Experimental results

| compound | piezoelectric coefficient d23 [pC/N], experimental |
|---|---|
| Li2SO4(H2O) (monoclinic, class 2, 298 K) | 1.7 |
| Li2SO4(H2O) (monoclinic, point group 2) | 1.7 |